Measured properties

| compound | linear thermal expansion coefficient [10⁻⁶/K], measured |
|---|---|
| AlPO4 (AlPO-34, CHA-type, along c, 110 to 460 K) | -5.54 |
| Sb (in the basal plane, 200 K) | 7.72 |
| LaB6 (Pm-3m, CaB6 type) | 6.4 |
| ZrC0.97 (Fm-3m, NaCl type, 83 to 299 K) | 3.5 |
| ZrB2 (along c, 1100 to 1800 K) | 7.04 |
| Sn (I41/amd, powder, β (white tin), along c, 288 to 323 K) | 32.24 |
| Al18B4O33 (made by electrofusion, 293 to 1673 K) | 4.2 |
| As2Se3 (amorphous) | 22.2 |